By experiment, one obtains for CuI (F-43m, marshite, measured specific gravity) a density of 5.68 g/cm³.
By experiment, one obtains for ZrC a density of 6.6 g/cm³.
Measurements on PrN (cubic, theoretical (fully dense) density) yield a density of 7.49 g/cm³.
By experiment, one obtains for CaNa(PO3)3 a density of 2.86 g/cm³.
By experiment, one obtains for P (Hittorf (violet), monoclinic) a density of 2.36 g/cm³.
Measurements on Se (steel gray, 298 K) yield a density of 4.8 g/cm³.
Measurements on BaPtCl6(H2O)6 yield a density of 2.868 g/cm³.
By experiment, one obtains for Hg2Cl2 (calomel, tetragonal) a density of 7.15 g/cm³.
Measurements on P (P4 molecular) yield a density of 1.82 g/cm³.
Measurements on Ag2O (cubic, 289.8 K) yield a density of 7.143 g/cm³.
Measurements on Na0.6Ca0.4Al1.4Si2.6O8 (andesine) yield a density of 2.68 g/cm³.
Measurements on LaAlO3 (pseudocubic perovskite, 298 K) yield a density of 6.51 g/cm³.
By experiment, one obtains for Ir2P a density of 16.163 g/cm³.
By experiment, one obtains for Ca (initial density of shock-wave samples) a density of 1.55 g/cm³.
Measurements on Ta (initial density of shock-wave sample, highest-density entry) yield a density of 16.649 g/cm³.
Measurements on SnTe (cubic, 80 K) yield a density of 6.472 g/cm³.
By experiment, one obtains for ZnSO4(H2O)6 (288 K) a density of 2.072 g/cm³.
By experiment, one obtains for Na2CaFe2As2Mo6O28(H2O)15 (sodium betpakdalite) a density of 2.92 g/cm³.
Measurements on PbWO4 (monoclinic) yield a density of 8.46 g/cm³.
By experiment, one obtains for Pb2(UO2SiO4)2(H2O)2 (kasolite) a density of 6.5 g/cm³.
Measurements on CaLaTh(AsO4)3 (powder, monazite type, from X-ray cell) yield a density of 5.83 g/cm³.
Measurements on PbTe (Fm-3m, altaite, calculated from X-ray cell) yield a density of 8.31 g/cm³.
By experiment, one obtains for Ba3Zn2Fe24O41 (Z-type hexagonal ferrite) a density of 5.37 g/cm³.
Measurements on LiAlSi2O6 (spodumene, monoclinic, relative density of natural mineral) yield a density of 3.2 g/cm³.
By experiment, one obtains for W (Im-3m, bcc, 293 K) a density of 19.25 g/cm³.
By experiment, one obtains for Cd4PAsBr3 (Pa-3) a density of 5.42 g/cm³.
By experiment, one obtains for U (X-ray density, from a tentative monoclinic cell) a density of 19.05 g/cm³.
Measurements on B4C (ceramic, 2.5 um grain size) yield a density of 2.52 g/cm³.
Measurements on Cr (polycrystal, electrodeposited, annealed at 1200 C, 0.05% oxygen) yield a density of 7.19 g/cm³.
Measurements on AgReO4 (298 K) yield a density of 7.05 g/cm³.
By experiment, one obtains for Al (reinforcement filament or whisker, from specific gravity) a density of 2.7 g/cm³.
By experiment, one obtains for Nd0.04Y0.96Al3(BO3)4 a density of 3.75 g/cm³.